Task: give the experimental result for Fe3O4 (293 to 573 K).
Answer: linear thermal expansion coefficient 9.3 10⁻⁶/K

Task: give the experimental result for Be2C (cubic).
Answer: linear thermal expansion coefficient 10.5 10⁻⁶/K